Researchers measured (ZrO2)0.97(Y2O3)0.03 (ceramic, tetragonal, 99.9% dense, grain size 0.78 um, traces of cubic phase) and found that its Vickers hardness is 12.1 GPa.
Researchers measured Ni40Cu6Ti16Zr28Al10 (amorphous) and found that its Vickers hardness is 7.8 GPa.
When SiO2 (amorphous, vitreous silica, 100 g load) is measured, the Vickers hardness is 6.78 GPa.
When GaAs (175 g load) is measured, the Vickers hardness is 6.9 GPa.